compound	superconducting temperature (measured) [K]
YbGa1.15Si0.85 (P6/mmm, polycrystal, AlB2 type, onset, 90% of resistivity at 3 K, zero field)	2.5